Measured properties

- NaNO2 (at 1065 nm, middle principal value): refractive index (measured) 1.4036
- Ge4SbTe5 (amorphous, film, at 650 nm): refractive index (measured) 3.8
- CaSO4 (powder): refractive index (measured) 1.6
- Mg6Cr2(OH)16CO3(H2O)4 (at 589 nm, stichtite, along c): refractive index (measured) 1.52
- MgO (at 254 nm, 296 K): refractive index (measured) 1.845
- SiO2 (amorphous, at 687 nm): refractive index (measured) 1.45
- KNbO3: refractive index (measured) 2.21
- HgS (at 589 nm, cinnabar): refractive index (measured) 2.854
- LiNbO3 (R3c, at 1064 nm, in the basal plane, 298 K): refractive index (measured) 2.232
- (Na3PO4(H2O)12)5NaOH (at 589 nm, along c): refractive index (measured) 1.452
- (NH4)3H(SO4)2 (at 589 nm, letovicite, triclinic, middle principal value): refractive index (measured) 1.516
- SiO2 (amorphous, at 630 nm, vitreous silica): refractive index (measured) 1.46
- K2PtI2(NO2)2(H2O)2 (at 589 nm, in the basal plane): refractive index (measured) 1.7909
- Ca1.98Al1.93Mn1.11Si2.98O12(OH) (at 589 nm, epidote, synthetic, middle principal value): refractive index (measured) 1.767
- Mg5Al2(OH)12Cl4 (at 589 nm, koenenite): refractive index (measured) 1.52
- ThSiO4 (I41/amd, thorite, along c): refractive index (measured) 1.888
- Na6Si13O29(H2O)11 (at 589 nm, β, least principal value): refractive index (measured) 1.458
- NaMg3Al6B3Si6O27(OH)4 (R3m, at 589 nm, dravite, along c): refractive index (measured) 1.611
- HgS (at 630 nm, cinnabar, in the basal plane): refractive index (measured) 2.885
- Ca5(PO4)3(OH) (at 589 nm, hydroxylapatite, along c): refractive index (measured) 1.647
- MnFe2O4 (at 589 nm, jacobsite, cubic): refractive index (measured) 2.3
- CdTe (approximate): refractive index (measured) 2.6
- Mg3Si2O5(OH)4 (at 589 nm, chrysotile, single value listed): refractive index (measured) 1.53
- Ge (at 10600 nm): refractive index (measured) 4.0038